When PbS is measured, the shear modulus is 28 GPa.

When SiC (ceramic, α, sintered, 1273 K) is measured, the shear modulus is 169 GPa.

When Cd (polycrystal, hexagonal) is measured, the shear modulus is 22 GPa.

Researchers measured MnO (350 K) and found that its shear modulus is 68 GPa.

When C (Fd-3m, diamond) is measured, the shear modulus is 550 GPa.

Researchers measured Si (polycrystal, 298 K) and found that its shear modulus is 67 GPa.

When Zr (P63/mmc, polycrystal, hcp, commercially pure grade 702, may contain Hf) is measured, the shear modulus is 36 GPa.

When Cu (minimum over crystal directions, 298 K) is measured, the shear modulus is 31 GPa.

Researchers measured Si3N4 (ceramic, hot-pressed) and found that its shear modulus is 122 GPa.

When BaTiO3 (298 K) is measured, the shear modulus is 37 GPa.

Researchers measured NbO2 (tetragonal, Hill average from single-crystal constants, 298 K) and found that its shear modulus is 98 GPa.

When Fe3Al2(SiO4)3 (almandine) is measured, the shear modulus is 99 GPa.

Researchers measured MgO (Fm-3m, periclase) and found that its shear modulus is 129 GPa.

Researchers measured Au (1043 K) and found that its shear modulus is 15 GPa.

When Cr2AlC (sample of density 5.1 g/cm3) is measured, the shear modulus is 116 GPa.